Experimental results

SiC (P63mc, 6H, acceptor, shallow Be centres, Be on Si site, for Be) | measured | defect level above the valence band 0.42 eV
GaAs (acceptor, for Cd) | measured | defect level above the valence band 0.035 eV
Si (donor, for Fe-In pair) | measured | defect level above the valence band 0.15 eV
SiC (R3m, 15R, acceptor, one of several inequivalent sites, for Al) | measured | defect level above the valence band 0.21 eV
GaAs (shallow acceptor, for Mg) | measured | defect level above the valence band 0.028 eV
GaP (F-43m, zincblende, shallow acceptor, Ga site, for Be) | measured | defect level above the valence band 0.057 eV
Si (acceptor, second ionization level (E2), for Ni) | measured | defect level above the valence band 0.7 eV
SiC (R3m, 15R, acceptor, one of several inequivalent sites, for Ga) | measured | defect level above the valence band 0.32 eV
Ge (first level of double acceptor, for Mn) | measured | defect level above the valence band 0.16 eV
GaP (thermal ionization, for Mn) | measured | defect level above the valence band 0.4 eV
GaAs (acceptor, deep, for Fe) | measured | defect level above the valence band 0.52 eV
SiC (acceptor, optical depth, first of three centers, for Al) | measured | defect level above the valence band 0.28 eV
Ge (acceptor, 0/- transition, substitutional, for Ag) | measured | defect level above the valence band 0.12 eV
GaP (acceptor, neutral to singly ionized (0/-), substitutional Ga site, for Co) | measured | defect level above the valence band 0.41 eV
GaN (acceptor, -/0, Ga site, for Ca) | measured | defect level above the valence band 0.5 eV
C (Fd-3m, diamond, acceptor, for B) | measured | defect level above the valence band 0.38 eV